Measured properties

In the laboratory, Fe72Al5Ga2P11C6B4 (amorphous) shows a Curie temperature of 605 K.
According to lab measurements, GdFe10Si2 (I4/mmm, ThMn12 type) has a Curie temperature of 610 K.
In the laboratory, Y1.2Lu0.5Sm0.4Ca0.9Ge0.9Fe4.1O12 (Ia-3d, film, garnet) shows a Curie temperature of 473 K.
In the laboratory, Tb (transition from helix to planar ferromagnet) shows a Curie temperature of 220 K.
In the laboratory, ZrZn2 (sensitive to impurities) shows a Curie temperature of 25 K.
According to lab measurements, LaFe10.4Si2.6 has a Curie temperature of 250 K.
In the laboratory, La0.7Sr0.3Mn0.8Ti0.2O3 shows a Curie temperature of 150.1 K.
In the laboratory, MnBi8Te13 shows a Curie temperature of 10.5 K.
In the laboratory, Tm (to c-axis ferrimagnetic structure) shows a Curie temperature of 32 K.
In the laboratory, Zr(Fe0.6Mn0.4)2 (approximate) shows a Curie temperature of 115 K.
According to lab measurements, La0.7Sr0.3MnO3 (polycrystal, nanocrystalline grains) has a Curie temperature of 358.98 K.
In the laboratory, La0.65Sr0.35Mn0.9Cu0.1O3 shows a Curie temperature of 355 K.